Experimental results

By experiment, one obtains for InAs (band curvature, heavy holes, 298 K) a hole mass of 0.41 m_e.

By experiment, one obtains for CrSi2 (along c) a hole mass of 5 m_e.